Experiment gives Th a work function of 3.7 eV.

Experiments find that C (film, multilayer graphene) has a work function of 4.6 eV.